As measured, GaSb (low field, 298 K) is found to have an electron mobility of 0.3 m²/(V s).
As measured, InP (F-43m, zincblende, highest value, Hall, 300 K) is found to have an electron mobility of 0.5 m²/(V s).
Pb0.78Sn0.22Te (8e+14 carriers per cm³, n-type, 0.8 at.% In, Hall, 77 K) was studied experimentally, and its electron mobility equals 1 m²/(V s).
As measured, InAs0.28Sb0.72 (polycrystal, n-type, 473 K) is found to have an electron mobility of 2.5 m²/(V s).
As measured, HgSe (5.5e+18 carriers per cm³, Hall, 200 K) is found to have an electron mobility of 0.93 m²/(V s).
Cu (Hall) was studied experimentally, and its electron mobility equals 0.0032 m²/(V s).
As measured, GaN (P63mc, wurtzite, 300 K) is found to have an electron mobility of 0.1 m²/(V s).
As measured, Sn (gray) is found to have an electron mobility of 0.14 m²/(V s).
GaAs (approximate, best refined material) was studied experimentally, and its electron mobility equals 0.8 m²/(V s).
As measured, Ge (approximate value, 300 K) is found to have an electron mobility of 0.4 m²/(V s).
As measured, PbS (77 K) is found to have an electron mobility of 1.5 m²/(V s).
As measured, PbS (Fm-3m, NaCl type, 77 K) is found to have an electron mobility of 1.5 m²/(V s).